[measured] V0.94Ti0.06O2 (M1, 298 K): monoclinic angle β = 122.66 °
[measured] Cd(NH4)2(PO3)4: monoclinic angle β = 101 °
[measured] Na2Mg3Al2Si8O22(OH)2 (glaucophane I, tremolite type): monoclinic angle β = 102.78 °
[measured] Fe0.9Cu0.1NbO4 (polycrystal, monoclinic, nominal composition, 298 K): monoclinic angle β = 90.12 °